## Te6Cl2O11
Experimental results
unit cell: a = 6.836 Å, b = 11.745 Å, c = 15.17 Å

## Cr3O4 (tetragonal)
Experimental results
unit cell: a = 8.72 Å

## K2Hg3Ge2S8 (α, orthorhombic)
Experimental results
unit cell: a = 19.188 Å

## Na6Pb4(BeF4)6F2 (P63/m, apatite)
Experimental results
unit cell: a = 9.531 Å

## SiO2 (coesite)
Experimental results
unit cell: a = 7.16 Å, b = 12.39 Å, c = 7.16 Å

## PbFe12O19 (P63/mmc, magnetoplumbite (M-type), 298 K)
Experimental results
unit cell: a = 5.88 Å, c = 23.02 Å

## CuTb3SiS7 (hexagonal)
Experimental results
unit cell: c = 5.67 Å

## ScO(OH) (gamma, lepidocrocite type)
Experimental results
unit cell: a = 13.01 Å, b = 4.01 Å, c = 3.24 Å

## Al0.48In0.52As (lattice matched to InP)
Experimental results
unit cell: a = 5.87 Å

## NbN (film, hcp, sputtered film containing both fcc and hcp NbN)
Experimental results
unit cell: a = 2.97 Å, c = 5.55 Å

## Pb(UO2)4O2(PO4)2(H2O)9 (renardite)
Experimental results
unit cell: a = 15.9 Å, b = 17.6 Å, c = 13.8 Å

## In (tetragonal, face-centred cell, 298 K)
Experimental results
unit cell: a = 4.598 Å

## Ni0.8Fe0.2 (fcc, low temperature, about 100-124 K)
Experimental results
unit cell: a = 3.539 Å

## Cr2B (I4/mcm, CuAl2 type)
Experimental results
unit cell: a = 5.18 Å, c = 4.32 Å

## Cs2RbC60 (fcc)
Experimental results
unit cell: a = 14.493 Å

## BaBr2 (PbCl2 type (C23))
Experimental results
unit cell: a = 8.276 Å, b = 4.956 Å, c = 9.919 Å

## NbS (P63/mmc, NiAs type, 298 K)
Experimental results
unit cell: a = 3.32 Å, c = 6.46 Å

## NaInMn(SO4)3 (R-3, Fe2(SO4)3 type, rhombohedral)
Experimental results
unit cell: a = 8.697 Å, c = 22.611 Å

## Cr5Ge3 (Cr5Si3 type)
Experimental results
unit cell: a = 9.413 Å, c = 4.78 Å

## Ag0.9539Ge0.0461 (solid solution, 4.61 at-% Ge)
Experimental results
unit cell: a = 4.086 Å

## NaK2AlAs2 (orthorhombic)
Experimental results
unit cell: a = 14.867 Å, b = 6.742 Å, c = 6.499 Å

## CsCaLaTiNb2O10 (P4/mmm, Dion-Jacobson)
Experimental results
unit cell: a = 3.896 Å, c = 15.235 Å

## SiC (21R, 300 K)
Experimental results
unit cell: a = 3.073 Å, c = 52.78 Å

## MoCl5 (monoclinic)
Experimental results
unit cell: a = 17.31 Å

## PtO2 (powder, β, CaCl2 type)
Experimental results
unit cell: a = 4.488 Å, b = 4.533 Å, c = 3.138 Å

## AlN (300 K)
Experimental results
unit cell: a = 3.112 Å, c = 4.982 Å

## SbSI (SbSI type, orthorhombic)
Experimental results
unit cell: a = 8.566 Å, b = 10.186 Å, c = 4.111 Å

## ErCo1.25Ga0.75 (P63/mmc, MgZn2 type)
Experimental results
unit cell: a = 5.206 Å, c = 8.428 Å

## BiOCl (tetragonal)
Experimental results
unit cell: a = 3.898 Å, c = 7.395 Å

## BaLi4
Experimental results
unit cell: a = 11.026 Å, c = 8.891 Å

## TaB2 (hexagonal)
Experimental results
unit cell: c = 3.265 Å

## MnF2 (tetragonal, distorted rutile)
Experimental results
unit cell: a = 4.873 Å, c = 3.31 Å